compound & method & thermal conductivity [W/(m K)] \\
\hline
MgAl2O4 (spinel, 311 K) & experiment & 11.8 \\
FeSi2.43 (along [110], 70 K) & experiment & 16 \\
AlP (F-43m, sphalerite, 300 K) & experiment & 92 \\
SiO2 (amorphous, 366 K) & experiment & 1.4 \\